By experiment, one obtains for NaAlSi2O6 (jadeite, intermediate pair in AlO6 octahedron, for Al-O) a bond length of 1.933 Å.

By experiment, one obtains for LaGa2 (P6/mmm, AlB2 type, for Ga-Ga) a bond length of 2.51 Å.

By experiment, one obtains for KLiMn2Si4O12 (norrishite, Mn3+ M2 site, mean of six bonds, for Mn-O) a bond length of 2.037 Å.

By experiment, one obtains for BaCd(PO3)4 (P21/c, polymetaphosphate, mean over 6-coordinate Cd site, for Cd-O) a bond length of 2.29 Å.

By experiment, one obtains for Ru (for Ru-Ru) a bond length of 2.645 Å.

By experiment, one obtains for (NH4)2SO4 (paraelectric, N(1)-H(4), for N-H, 298 K) a bond length of 0.97 Å.

By experiment, one obtains for Li3BN2 (P21/c, for B-N) a bond length of 1.339 Å.

By experiment, one obtains for TcP4 (r (orthorhombic), average, P atoms with three P neighbours, for P-P) a bond length of 2.197 Å.

Measurements on W0.6N (P63, film, δ_H^IV, for W-N) yield a bond length of 2.16 Å.

By experiment, one obtains for NaNO2 (for Na-N, 423 K) a bond length of 2.617 Å.

By experiment, one obtains for YCo6Ge6 (P6/mmm, for Co-Co) a bond length of 2.54 Å.

Measurements on La2SiO5 (X1, monoclinic, average over La1 site (nine-coordinated), for La-O) yield a bond length of 2.628 Å.